## LiF (Fm-3m, NaCl structure, adiabatic, dB_S/dP, 298 K)
Experimental results
pressure derivative of the bulk modulus: 5.21

## B (B28)
Experimental results
pressure derivative of the bulk modulus: 1.8

## Al (Rydberg-Vinet fit, updated ruby pressure scale, 300 K)
Experimental results
pressure derivative of the bulk modulus: 4.52

## KI (adiabatic modulus, isothermal pressure derivative, 298 K)
Experimental results
pressure derivative of the bulk modulus: 6.28

## Pa (I4/mmm, Pa-I, body-centered tetragonal, isothermal, Birch-Murnaghan fit, 298 K)
Experimental results
pressure derivative of the bulk modulus: 3.4

## Mg2SiO4 (Fd-3m, ringwoodite, isothermal, converted from adiabatic)
Experimental results
pressure derivative of the bulk modulus: 4.7

## SiO2 (quartz)
Experimental results
pressure derivative of the bulk modulus: 5.1

## Mg2SiO4 (Imma, polycrystal, β (wadsleyite), 298 K)
Experimental results
pressure derivative of the bulk modulus: 4.8

## Co2GeO4
Experimental results
pressure derivative of the bulk modulus: 5.6

## Al2O3 (R-3c, α-Al2O3, adiabatic modulus, Hill average, 298 K)
Experimental results
pressure derivative of the bulk modulus: 4.28

## Ge (adiabatic, 298 K)
Experimental results
pressure derivative of the bulk modulus: 4.55

## NaBr (Fm-3m, NaCl structure, adiabatic, dB_S/dP, 298 K)
Experimental results
pressure derivative of the bulk modulus: 5.29